- Eu2O3 (151Eu, relative to EuS, for Eu): isomer shift (lab-measured) 12.52 mm/s
- Co (dilute Au impurity in host (197Pt-doped), relative to Au metal, for Au, 4.2 K): isomer shift (lab-measured) 4.3 mm/s
- Ni0.8Fe0.2H0.829 (fcc, relative to 57Co in Rh source at 4.2 K, for Fe, 4.2 K): isomer shift (lab-measured) 0.31 mm/s
- KAuBr4(H2O)2 (relative to 197Au in Pt source, for Au, 4.2 K): isomer shift (lab-measured) 0.67 mm/s